Measured properties

FeNb0.4W0.6O4 (Fe2+ doublet, for Fe, 300 K) | experimental | quadrupole splitting 1.59 mm/s
CoSb (powder, hexagonal, for Sb, 4 K) | experimental | quadrupole splitting 6.24 mm/s
Eu0.2Gd0.8FeO3 (for Eu, 298 K) | experimental | quadrupole splitting 6.54 mm/s
CuFe2S3 (orthorhombic (cubanite), tetrahedral Fe2.5+, magnetically split spectrum, for Fe, 298 K) | experimental | quadrupole splitting 1.2 mm/s
ZnFe2O4 (Fd-3m, spinel, for Fe, 298 K) | experimental | quadrupole splitting 0.35 mm/s
KAl3Si3O10(OH)2 (muscovite, Fe3+ impurity, cis octahedral site, for Fe, 78 K) | experimental | quadrupole splitting 0.738 mm/s
Mn2SnO4 (Fd-3m, spinel, for Sn, 298 K) | experimental | quadrupole splitting 0.75 mm/s
FeGa2O4 (Fd-3m, spinel, grey-green, 24 h in vacuum at 1000 °C, for Fe, 77 K) | experimental | quadrupole splitting 2.7 mm/s
FeSn2 (powder, mechanically alloyed, superparamagnetic powder, for Sn) | experimental | quadrupole splitting 0.829 mm/s
Fe2O3 (R-3c, hematite, magnetic sextet; natural, in claystone, 6.1 m depth, for Fe) | experimental | quadrupole splitting 0.23 mm/s
Al2Te3 (for Te, 78 K) | experimental | quadrupole splitting 4.2 mm/s
Zn0.95Fe0.05S (sphalerite, tetrahedral Fe2+, 46% component, for Fe, 298 K) | experimental | quadrupole splitting 0.6 mm/s
Ge0.075Te0.925 (amorphous, film, mean value, as-sputtered, for Te) | experimental | quadrupole splitting 9.34 mm/s
FeCO3 (siderite, mineral in R-coal sample, for Fe, 298 K) | experimental | quadrupole splitting 1.79 mm/s
Ba2FeSe3 (for Fe, 78 K) | experimental | quadrupole splitting 2.72 mm/s
NaFe3(HPO3)2(H2PO3)6 (paramagnetic state, approximate, for Fe, 10 to 300 K) | experimental | quadrupole splitting 0.17 mm/s